[measured] Cr2O3 (R-3c, corundum type, mean coefficient on heating, labelled alpha-1000; bulk linear, not along one axis): linear thermal expansion coefficient = 7.2 10⁻⁶/K